Values from experiment

| formula | saturation magnetisation [T], measured |
|---|---|
| Fe (Im-3m, bcc, 0 K) | 2.2 |